Reported measurements

[experimental] Al2O3 (ceramic, 99% Al2O3 substrate ceramic, at 1 MHz): static permittivity = 9.8
[experimental] LiTaO3 (clamped, high frequency, in the basal plane): static permittivity = 41
[experimental] Ba8Ta6Ni0.25Zn0.75O24 (ceramic, at microwave frequency): static permittivity = 27
[experimental] BaTiO3 (ceramic, poled ceramic, constant stress (unclamped), along c): static permittivity = 1700
[experimental] PbZrO3 (ceramic, small AC field, antiferroelectric, 298 K): static permittivity = 80
[experimental] Pb0.988(Ti0.48Zr0.52)0.976Nb0.024O3 (ceramic, poled, constant stress (free), along a): static permittivity = 1730
[experimental] BaTiO3 (ceramic, doped with 0.8 mol% Dy, 1 um grain size, 298 K): static permittivity = 3000
[experimental] Eu2BaCu0.5Zn0.5O5 (ceramic, microwave frequency): static permittivity = 17.9
[experimental] La2MgTiO6 (ceramic, microwave frequency): static permittivity = 29
[experimental] PbSO4 (anglesite, along a): static permittivity = 27.5
[experimental] SiO2 (quartz, 90° rotated ST-cut substrate): static permittivity = 4.5
[experimental] CdSe (P63mc, wurtzite, in the basal plane): static permittivity = 9.7
[experimental] La(Mg0.5Ti0.5)O3 (ceramic, at 7.1 GHz): static permittivity = 27.6
[experimental] (K0.5Na0.5NbO3)0.94(BaZr0.05Ti0.95O3)0.06 (at 1 kHz): static permittivity = 1191
[experimental] Sm0.9Y0.1TiNbO6 (ceramic, at microwave frequency): static permittivity = 43
[experimental] Pb5Sb8S17 (at 10 GHz, 295 K): static permittivity = 180
[experimental] FeCO3 (siderite, at about 100 MHz, in the basal plane): static permittivity = 7.9
[experimental] TiO2 (I41/amd, anatase, along a): static permittivity = 45.1
[experimental] GaAs: static permittivity = 12.41
[experimental] TiO2 (P42/mnm, rutile, neither constant stress nor constant strain, along c): static permittivity = 190
[experimental] GaN (P63mc, wurtzite, average): static permittivity = 9
[experimental] Se: static permittivity = 8.5
[experimental] Y2O3 (at 1 MHz, 293 K): static permittivity = 11
[experimental] PbCO3: static permittivity = 24